By experiment, one obtains for Ag (1200 K) a resistivity of 8.09 μΩ cm.
Measurements on Ti (Im-3m, polycrystal, bcc (β), 1400 K) yield a resistivity of 151 μΩ cm.
Measurements on Sn (β (tetragonal), 293 K) yield a resistivity of 11 μΩ cm.
Measurements on Cu (high purity, 373 K) yield a resistivity of 2.25 μΩ cm.
By experiment, one obtains for Ir (273 K) a resistivity of 4.74 μΩ cm.
By experiment, one obtains for Ce (293 K) a resistivity of 82.6 μΩ cm.
Measurements on VC (Fm-3m, NaCl type) yield a resistivity of 59 μΩ cm.
Measurements on Ca (Fm-3m, fcc, 295 K) yield a resistivity of 3.6 μΩ cm.
By experiment, one obtains for Zn (electrical conductivity, 373 K) a resistivity of 7.812 μΩ cm.
Measurements on Al (99.5% pure, soft, 293 K) yield a resistivity of 2.78 μΩ cm.
By experiment, one obtains for Hf a resistivity of 31.5 μΩ cm.
Measurements on WB (β) yield a resistivity of 86 μΩ cm.
Measurements on Ru (298 K) yield a resistivity of 7.69 μΩ cm.
By experiment, one obtains for Hg (solid, 73 K) a resistivity of 5.38 μΩ cm.
Measurements on Ti3SiC2 yield a resistivity of 22 μΩ cm.
Measurements on W (Im-3m, A2, 273 K) yield a resistivity of 4.91 μΩ cm.